[experimental] Al (minimum over crystal directions): Young's modulus = 63 GPa
[experimental] Fe (polycrystal, 298 K): Young's modulus = 193 GPa
[experimental] Fe (approximate typical value): Young's modulus = 190 GPa
[experimental] Fe (polycrystal, soft iron, 293 K): Young's modulus = 210 GPa
[experimental] Al2O3 (R-3c, sapphire, c-axis orientation of 30 degrees): Young's modulus = 379 GPa
[experimental] ZrC (1363 K): Young's modulus = 359 GPa
[experimental] C (Fd-3m, diamond, in tension): Young's modulus = 1100 GPa
[experimental] Ag (minimum over crystal directions, 298 K): Young's modulus = 43 GPa
[experimental] BN (ceramic, α, hot-pressed, parallel to pressing direction, 623 K): Young's modulus = 60 GPa
[experimental] C (monolayer, graphene, single layer, approximate, in the basal plane): Young's modulus = 1000 GPa
[experimental] ZnS (polycrystal, 298 K): Young's modulus = 81 GPa
[experimental] WSi2 (ceramic, 1644 K): Young's modulus = 110 GPa
[experimental] Ti3Al (polycrystal, stoichiometric binary, 298 K): Young's modulus = 145 GPa
[experimental] BeO (ceramic, porosity 0-5%, 294 K): Young's modulus = 310 GPa
[experimental] Zr0.9Y0.2O2.1 (ceramic, dense, 10 mol% yttria-stabilised zirconia): Young's modulus = 219 GPa
[experimental] SiO2 (along c): Young's modulus = 97 GPa
[experimental] Hf0.44Zr0.44Ti0.12CoSb0.8Sn0.2 (polycrystal, half-Heusler, ball-milled and hot-pressed): Young's modulus = 225 GPa
[experimental] Hg0.7Cd0.3Te (film, MBE-grown): Young's modulus = 50 GPa
[experimental] Al2O3 (single-crystal fibre, along fibre axis): Young's modulus = 451 GPa
[experimental] SiC (ceramic, sintered): Young's modulus = 331 GPa
[experimental] AlN (ceramic, dense single-phase, 298 K): Young's modulus = 352 GPa
[experimental] Si (film, polysilicon film, best fit to measured resonant frequencies): Young's modulus = 150 GPa
[experimental] Si3N4 (ceramic, β, hot-pressed, parallel to pressing direction): Young's modulus = 307 GPa
[experimental] SiO2 (amorphous, silica glass): Young's modulus = 72 GPa